Measured properties

Experiment gives Be (1s, relative to Fermi level, for Be) a core-level binding energy of 111.5 eV. Experiments find that Fe2O3 (film, α, 2p3/2, nanorod film lightly doped with Sn and Zr, for Fe) has a core-level binding energy of 711 eV. Experiment gives Li3NiMnCoO6 (layered, 2p3/2, Ni2+, for Ni) a core-level binding energy of 854 eV. Experiment gives SiC (F-43m, film, (111) face, 3C, C 1s, bulk SiC peak, after 1125 C anneal, for C) a core-level binding energy of 283 eV. Experiment gives Nd (M5, for Nd) a core-level binding energy of 978 eV. Experiment gives Be (1s, bulk, relative to Fermi level, for Be) a core-level binding energy of 111.7 eV. Experiments find that Dy (4p3/2, for Dy) has a core-level binding energy of 293 eV. Experiments find that PbTi0.6Zr0.4O3 (film, perovskite, O 1s, sputter-cleaned surface, possible charging shift, for O) has a core-level binding energy of 531 eV.